Laboratory data

Experiment gives CaCO3 (calcite) a static permittivity of 8.2.

Experiments find that BaTiO3 (ceramic, poled, perpendicular to poling axis, constant stress, low signal, 298 K) has a static permittivity of 1450.

Experiment gives Ba4.5Nd7Bi2Ti18O54 (ceramic, microwave) a static permittivity of 112.

Experiments find that SiO2 (amorphous, fused silica Corning 7940, at 1 kHz, 298 K) has a static permittivity of 3.835.

Experiments find that SrLa4Ti4O15 (at microwave frequency) has a static permittivity of 43.8.

Experiment gives Ba4Nd5.33Eu4Ti18O54 (pseudo-tungsten-bronze, at microwave frequency) a static permittivity of 78.

Experiment gives TiO2 (P42/mnm, rutile, natural mineral, high frequency, in the basal plane) a static permittivity of 89.

Experiment gives Ba2Ti9O20 (ceramic, at 4 GHz) a static permittivity of 39.8.